{"formula": "Ni (Fm-3m, fcc, along [111], 298 K)", "source": "lab-measured", "saturation magnetostriction [10⁻⁶]": -24.3}
{"formula": "YCo3 (polycrystal, value is 3/2 lambda_s, not lambda_s, 298 K)", "source": "lab-measured", "saturation magnetostriction [10⁻⁶]": 1}
{"formula": "Fe0.512Ni0.488", "source": "lab-measured", "saturation magnetostriction [10⁻⁶]": 25}
{"formula": "Y3Fe3.66Ga1.34O12 (garnet, along [100], 300 K)", "source": "lab-measured", "saturation magnetostriction [10⁻⁶]": -0.15}
{"formula": "Fe3O4 (polycrystal, 298 K)", "source": "lab-measured", "saturation magnetostriction [10⁻⁶]": 40}
{"formula": "Fe76Mo4P13C7 (amorphous, melt-quenched ribbon, 298 K)", "source": "lab-measured", "saturation magnetostriction [10⁻⁶]": 17.9}
{"formula": "Tb3Fe5O12 (along [111], 4.2 K)", "source": "lab-measured", "saturation magnetostriction [10⁻⁶]": 2175}
{"formula": "Fe0.651Ni0.349 (polycrystal, fcc, 36 wt% Ni, 293 K)", "source": "lab-measured", "saturation magnetostriction [10⁻⁶]": 20.3}
{"formula": "Mn0.40Fe2.60O4 (along [111], 173 K)", "source": "lab-measured", "saturation magnetostriction [10⁻⁶]": 92}
{"formula": "Tm3Fe5O12 (Ia-3d, garnet, along [100], 298 K)", "source": "lab-measured", "saturation magnetostriction [10⁻⁶]": 1.4}
{"formula": "MnFe2O4 (along [100])", "source": "lab-measured", "saturation magnetostriction [10⁻⁶]": -31}
{"formula": "Ti0.18Fe2.82O4 (along [100], 293 K)", "source": "lab-measured", "saturation magnetostriction [10⁻⁶]": 46}
{"formula": "Fe (approximate, electrical iron above 99.5% purity, along [100])", "source": "lab-measured", "saturation magnetostriction [10⁻⁶]": 20}
{"formula": "Tb0.6Dy0.4 (P63/mmc, hcp, under 7.4 MPa axial stress, along b, 77 K)", "source": "lab-measured", "saturation magnetostriction [10⁻⁶]": 6400}
{"formula": "Fe72.5Ga27.5 (polycrystal, directionally solidified, quenched from 875 C, A2 or DO3 phase)", "source": "lab-measured", "saturation magnetostriction [10⁻⁶]": 132}
{"formula": "Fe81Ga19 (film, on Si(100), (110) textured)", "source": "lab-measured", "saturation magnetostriction [10⁻⁶]": 57}